composition, source, refractive index
"Ca2Mg5Si8O22(OH)2 (at 589 nm, tremolite, single listed value)", measured, 1.61
"KAl2(PO4)2(OH)(H2O)0.5 (at 589 nm, middle principal value)", measured, 1.571
"Zn3(AsO4)2(H2O)8 (at 589 nm, koettigite)", measured, 1.638
"BaBr2(H2O)2 (at 589 nm, monoclinic, least principal value)", measured, 1.713
"Xe (at 546.1 nm, solid, solid at the triple point)", measured, 1.443
"PbO (P4/nmm, litharge)", measured, 2.665
"Al4Si4O10(OH)8 (powder, kaolinite, natural kaolin filler, mean index)", measured, 1.56
InP (at 1600 nm), measured, 3.15